Measurements on Ca yield a heat capacity of 26.36 J/(mol K). Measurements on Cu (approximate value, 293 K) yield a heat capacity of 24.5 J/(mol K). By experiment, one obtains for ThN (298 K) a heat capacity of 45.2 J/(mol K). By experiment, one obtains for K (298 K) a heat capacity of 29.3 J/(mol K). Measurements on Ba (polycrystal, α, 298.15 K) yield a heat capacity of 28.096 J/(mol K). By experiment, one obtains for Au a heat capacity of 23.6 J/(mol K). Measurements on Cd (298 K) yield a heat capacity of 26 J/(mol K). Measurements on Rh (293 to 373 K) yield a heat capacity of 25.4 J/(mol K). Measurements on Pb (approximate, 293 K) yield a heat capacity of 26.5 J/(mol K). Measurements on CaF2 (Fm-3m, fluorite, 298 K) yield a heat capacity of 66.9 J/(mol K). By experiment, one obtains for Rb2Se (298.15 K) a heat capacity of 74.7 J/(mol K). By experiment, one obtains for ZnS (F-43m, sphalerite) a heat capacity of 46 J/(mol K). By experiment, one obtains for C (graphite, 298 K) a heat capacity of 8.51 J/(mol K). Measurements on CaS (Fm-3m, B1, 298 K) yield a heat capacity of 47.4 J/(mol K). Measurements on K (273 K) yield a heat capacity of 28.27 J/(mol K). By experiment, one obtains for BaF2 a heat capacity of 72 J/(mol K).